Laboratory data

Experiments find that Mn0.45Cu0.10Al0.45 (Pm-3m, kappa phase (CsCl type)) has a Curie temperature of 133 °C.
Experiment gives La0.5Ag0.5Fe12O19 (P63/mmc, magnetoplumbite) a Curie temperature of 435 °C.
Experiments find that Fe0.513Co0.487 (50 wt% Co permendur) has a Curie temperature of 980 °C.
Experiment gives Fe3O4 (Fd-3m, spinel) a Curie temperature of 590 °C.
Experiment gives Fe71.7Al28.3 (Alfenol, nominal composition from wt%) a Curie temperature of 400 °C.
Experiments find that Fe (99.98% Fe, hydrogen purified) has a Curie temperature of 770 °C.
Experiment gives Li0.5Fe2.5O4 (spinel, approximate) a Curie temperature of 645 °C.
Experiments find that Ni has a Curie temperature of 376 °C.
Experiments find that Mn0.74Zn0.44Fe1.82O4.01 has a Curie temperature of 71.5 °C.
Experiments find that PtCo (approximate, commercial magnet, 23.3 wt% Co) has a Curie temperature of 480 °C.
Experiment gives Mn2Sn (filled NiAs type) a Curie temperature of -11 °C.
Experiment gives MnFe2O4 (ceramic, spinel, typical guide value) a Curie temperature of 300 °C.